Q: What diffusion prefactor D0 has been measured for La2CuO4 (orthorhombic, for O, in the basal plane, 873 to 1173 K)?
A: 0.00027 cm²/s.

Task: give the experimental result for Ag0.665Au0.134Pd0.204 (partial chemical diffusion coefficient, direct term, Ag as dependent component, for Au, 898 to 1313 K).
Answer: diffusion prefactor D0 0.28 cm²/s

Task: give the experimental result for Al (for Co, 602 to 897 K).
Answer: diffusion prefactor D0 190 cm²/s

Q: What diffusion prefactor D0 has been measured for AuCu3 (polycrystal, disordered, for Au, 823 to 1173 K)?
A: 0.0065 cm²/s.

Task: give the experimental result for Au (for Fe, 1027 to 1221 K).
Answer: diffusion prefactor D0 0.082 cm²/s

Q: What diffusion prefactor D0 has been measured for Cr (Im-3m, bcc, for N)?
A: 0.016 cm²/s.

Task: give the experimental result for GaAs (data scatter, for Cr).
Answer: diffusion prefactor D0 4300 cm²/s

Task: give the experimental result for Fe (α, paramagnetic state, magnetic term alpha=0.079, for Ti, 948 to 1173 K).
Answer: diffusion prefactor D0 2100 cm²/s

Q: What diffusion prefactor D0 has been measured for Zr (polycrystal, for Cr, 1218 to 1518 K)?
A: 0.0045 cm²/s.

Q: What diffusion prefactor D0 has been measured for Si (for P)?
A: 29 cm²/s.

Q: What diffusion prefactor D0 has been measured for Zr4Al3 (chemical interdiffusion, Zr-Zr2Al3 diffusion couple, for Al)?
A: 200000 cm²/s.

Q: What diffusion prefactor D0 has been measured for Th (α, for N, 1173 to 1673 K)?
A: 0.0021 cm²/s.

Task: give the experimental result for Mo0.29Pd0.71 (chemical interdiffusion, for Mo, 1273 to 1873 K).
Answer: diffusion prefactor D0 5e-05 cm²/s

Q: What diffusion prefactor D0 has been measured for GaAs (film, delta-doped, 5 s anneals, for Be, 873 to 1273 K)?
A: 2e-05 cm²/s.

Q: What diffusion prefactor D0 has been measured for Ti (polycrystal, β, lower-energy term of two listed, for Co, 1173 to 1873 K)?
A: 0.012 cm²/s.

Q: What diffusion prefactor D0 has been measured for Al (for Cu)?
A: 0.65 cm²/s.

Task: give the experimental result for Ti (Im-3m, β, for N, 1173 to 1773 K).
Answer: diffusion prefactor D0 0.035 cm²/s

Task: give the experimental result for Pb (for Pb, 487 to 568 K).
Answer: diffusion prefactor D0 0.9 cm²/s

Task: give the experimental result for Sn (polycrystal, for Sn, 403 to 498 K).
Answer: diffusion prefactor D0 0.78 cm²/s

Q: What diffusion prefactor D0 has been measured for Ni (below 1 at% Mo, for Mo)?
A: 3 cm²/s.

Task: give the experimental result for Ni (below 1 at% Mn, for Mn).
Answer: diffusion prefactor D0 7.5 cm²/s

Task: give the experimental result for U (Im-3m, polycrystal, γ, for Cu, 1060 to 1312 K).
Answer: diffusion prefactor D0 0.002 cm²/s

Task: give the experimental result for Ti (β, for U, 1188 to 1473 K).
Answer: diffusion prefactor D0 0.00051 cm²/s

Task: give the experimental result for Fe0.65Mn0.35 (γ, chemical interdiffusion coefficient, for Mn, 1283 to 1523 K).
Answer: diffusion prefactor D0 3.1 cm²/s

Task: give the experimental result for Fe (α, low hydrogen concentration, for H).
Answer: diffusion prefactor D0 0.0023 cm²/s

Q: What diffusion prefactor D0 has been measured for Be (for Al, 1068 to 1356 K)?
A: 1 cm²/s.

Task: give the experimental result for SiO2 (amorphous, for Cu, 523 to 573 K).
Answer: diffusion prefactor D0 2.5e-08 cm²/s

Task: give the experimental result for Fe0.9Pd0.1 (polycrystal, for Fe, 1373 to 1523 K).
Answer: diffusion prefactor D0 0.79 cm²/s

Task: give the experimental result for Zr (P63/mmc, α, dilute, for N, 1023 to 1273 K).
Answer: diffusion prefactor D0 0.15 cm²/s

Q: What diffusion prefactor D0 has been measured for SiO2 (amorphous, for P)?
A: 5.73e-05 cm²/s.

Task: give the experimental result for CePO4 (monazite, for Pb).
Answer: diffusion prefactor D0 9400 cm²/s

Q: What diffusion prefactor D0 has been measured for Fe (Im-3m, α, for H, 573 to 1173 K)?
A: 0.00064 cm²/s.